Experimental results

- Ir (enthalpy of atomization at 25 C, 298 K): cohesive energy (measured) 669 kJ/mol
- Pb (enthalpy of sublimation): cohesive energy (measured) 195.2 kJ/mol
- Ag (fcc): cohesive energy (measured) 285.8 kJ/mol
- Mg (enthalpy of atomization at 298 K, from standard state, 298 K): cohesive energy (measured) 146.4 kJ/mol
- Au (atomisation enthalpy): cohesive energy (measured) 368 kJ/mol
- P (standard enthalpy of atomization at 25 C, most stable form, 298 K): cohesive energy (measured) 315 kJ/mol
- Al (standard enthalpy of atomisation): cohesive energy (measured) 329.7 kJ/mol
- C (Fd-3m, diamond): cohesive energy (measured) 700 kJ/mol
- Ir (enthalpy of formation of monatomic gas at 298 K, 298 K): cohesive energy (measured) 669.5 kJ/mol
- Ni (enthalpy of atomization from standard state, 298 K): cohesive energy (measured) 426.8 kJ/mol
- In (atomisation enthalpy): cohesive energy (measured) 243 kJ/mol
- Re (P63/mmc, hcp, enthalpy of formation of gas at 298 K, 298 K): cohesive energy (measured) 769.9 kJ/mol
- Pd (sublimation enthalpy at 298.15 K, centre of reported values, 298.15 K): cohesive energy (measured) 377 kJ/mol
- Ir (enthalpy of atomization): cohesive energy (measured) 671 kJ/mol
- K (enthalpy of atomisation at 25 C, 298 K): cohesive energy (measured) 90 kJ/mol
- WO3 (enthalpy at 298 K, per formula unit, 298.15 K): cohesive energy (measured) 2439.8 kJ/mol
- Cu (enthalpy of formation of monatomic gas at 298 K, 298 K): cohesive energy (measured) 337.6 kJ/mol
- C (Fd-3m, diamond): cohesive energy (measured) 712 kJ/mol
- Y (heat of sublimation at 298 K, 298 K): cohesive energy (measured) 424.7 kJ/mol
- Pt (enthalpy of sublimation at 25 C, 298 K): cohesive energy (measured) 545 kJ/mol
- Ca (heat of sublimation): cohesive energy (measured) 178 kJ/mol
- Rh (enthalpy of atomization at room temperature, 298 K): cohesive energy (measured) 556 kJ/mol
- Ge (atomisation enthalpy at 25 C, 298 K): cohesive energy (measured) 372 kJ/mol
- Sn (standard enthalpy of atomisation, 298 K): cohesive energy (measured) 301 kJ/mol